Laboratory data

| formula | thermal conductivity [W/(m K)], measured |
|---|---|
| Pb (200 K) | 37 |
| Se (hexagonal) | 2.5 |
| Al (273 to 373 K) | 222 |
| Pd (100 K) | 76 |
| Er (100 K) | 12 |
| S (amorphous, 273 K) | 0.2 |
| Pb (fcc, 293 K) | 37 |
| Si (n-type, 100 K) | 500 |
| Pt0.44Rh0.56 (600 K) | 59 |
| Cu (solid at melting point, 1356 K) | 330 |
| Ag3.4Mo9Se11 (total, nominal Ag content, 300 K) | 1.2 |
| Zr0.949Y0.051O1.974 (ceramic, tetragonal, 4.7 wt% yttria, 99% dense, sintered with alumina aid) | 1.8 |
| Cu | 374 |
| SiO2 (amorphous, film, TEOS-deposited oxide) | 1.1 |
| Ca0.1Zr0.9O1.9 (ceramic, 600 K) | 1.6 |
| AlN (ceramic, sintered without additive, limited by oxygen impurity, 298 K) | 70 |
| Os (273 to 373 K) | 88 |
| Na (273 K) | 135 |
| Mo (293 K) | 155 |
| Al2O3 (ceramic, >99% Al2O3, unirradiated, 293 K) | 34 |
| Mo (477 K) | 126 |
| AlN (ceramic, packaging ceramic) | 170 |
| Mn3B4 | 8.6 |
| SiC (6H, high purity, in the basal plane, 300 K) | 490 |